Experimental results

Cu3(MoO4)2(OH)2 (P21/c, lindgrenite, calculated from unit cell) by measurement -> density 4.31 g/cm³
(NH4)AlSi3O8(H2O)0.5 (buddingtonite, calculated from X-ray cell) by measurement -> density 2.38 g/cm³